Reported measurements

formula	activation energy of ionic conduction (experimental) [eV]
LiNbO3 (interstitial hydroxyl ions, 2.875 um absorption band, for OH)	1.08
Ce0.84Gd0.08Pr0.08O2 (ceramic, total conductivity, for O)	0.77
H3OUO2AsO4(H2O)3 (for H)	0.27
Na2S2O3 (I (bcc), from conductivity times T, for Na)	0.33
Li0.5La0.5TiO3 (ceramic, perovskite, dc, low-temperature end of curved Arrhenius plot (125-330 K), for Li)	0.4
La0.8Sr0.2Ga0.88Mg0.1O3 (ceramic, Ga-deficient, oxygen-deficient, O3-delta, for O, 973 to 1173 K)	0.64
PbSnF4 (for F)	0.39
CaF2 (from sigma*T, region above about 230 C, attributed to H centres (fluorine interstitials), for F)	0.83
Li3InCl6 (for Li)	0.35
BaZr0.8Y0.2O3 (ceramic, cubic perovskite, total conductivity, wet N2 or Ar, 99.4% dense, 0.2 um grains, oxygen-deficient)	0.54
La10Si5FeO26.5 (P63/m, apatite, for O, 673 to 823 K)	1.02
LiNbO3 (protonic, Li/Nb = 0.99, Mn-doped, for H)	1.05
Na4Co5.63Al0.96(AsO4)6 (for Na)	0.53
AgCl (powder, 0.2 um cubic emulsion grains, surface-generated interstitials, for Ag)	0.53
LiFeSO4F (triclinic, for Li)	0.99
TlI (polycrystal, β, from fit of sigma, 363 to 436 K)	0.41
LiCl (high-temperature range, from ln(sigma) vs 1/T, 673 to 823 K)	1.415
PbCl2	0.4662
NH4H2PO4 (Cr2O7 doped, for H)	0.6
AgBr (413 to 523 K)	0.7
Li1.3Al0.3Ti1.7(PO4)3 (NASICON, crystalline, for Li)	0.38
(NH4)1.25Al11O17.125 (β-alumina, x = 0.25, for H, 298 to 673 K)	0.5
La0.9K0.1Ga0.9Mg0.1O2.85 (ceramic, cubic perovskite, from total electrical conductivity, for O)	1.42
La0.85Sr0.15Ga0.85Mg0.15O2.85 (ceramic, for O)	1.03